Experimental results

Q: What magnetic order has been measured for FeCO3 (R-3c, collinear, moments along threefold axis)?
A: antiferromagnetic.

Task: give the experimental result for EuCo2Ge2.
Answer: magnetic order antiferromagnetic

Task: give the experimental result for Sr2Fe0.9Sc0.1ReO6 (Immm, powder).
Answer: magnetic order ferrimagnetic

Task: give the experimental result for TbMn2O5 (incommensurate below 24 K).
Answer: magnetic order antiferromagnetic

Q: What magnetic order has been measured for DyMn6Al6 (I4/mmm, ThMn12 type, rare-earth moments)?
A: antiferromagnetic.

Task: give the experimental result for NdRu2Si2 (antiferromagnetic between 10 and 26 K).
Answer: magnetic order ferromagnetic

Q: What magnetic order has been measured for CoUO4 (orthorhombic)?
A: antiferromagnetic.

Task: give the experimental result for Ho2Fe14BH5.4.
Answer: magnetic order ferrimagnetic

Q: What magnetic order has been measured for FeF3 (crystalline, canted (weak ferromagnet))?
A: antiferromagnetic.

Q: What magnetic order has been measured for Bi0.5Ba0.25Pb0.25Fe0.5Mn0.25Ti0.25O3 (ceramic, double perovskite)?
A: ferrimagnetic.

Task: give the experimental result for Bi1.91Mn0.09Te3 (Mn moments, easy axis perpendicular to surface).
Answer: magnetic order ferromagnetic

Task: give the experimental result for Fe0.2TaS2.
Answer: magnetic order ferromagnetic

Task: give the experimental result for LuCrO3 (perovskite).
Answer: magnetic order antiferromagnetic

Task: give the experimental result for Y3Ni13B2 (weak itinerant, with weak ferromagnetic component).
Answer: magnetic order antiferromagnetic

Q: What magnetic order has been measured for Mn0.5Pd0.5F2 (P42/mnm, rutile)?
A: antiferromagnetic.

Q: What magnetic order has been measured for FeSiO3 (ferrosilite)?
A: antiferromagnetic.

Q: What magnetic order has been measured for Fe2CrAl (B2 type, disordered)?
A: ferromagnetic.

Q: What magnetic order has been measured for Cr3Te4?
A: ferromagnetic.

Q: What magnetic order has been measured for RbFeBr3 (triangular spin structure below TN2, zero field)?
A: antiferromagnetic.

Q: What magnetic order has been measured for EuFe2As2 (ThCr2Si2 type, both iron and europium moments)?
A: antiferromagnetic.

Q: What magnetic order has been measured for GdBa2Cu3O6.5 (Gd moments, ferromagnetic coupling along c)?
A: antiferromagnetic.

Q: What magnetic order has been measured for Sr2FeWO6?
A: antiferromagnetic.

Q: What magnetic order has been measured for Fe0.98Ti0.02 (bcc)?
A: ferromagnetic.

Task: give the experimental result for SmTiO3 (G-type).
Answer: magnetic order antiferromagnetic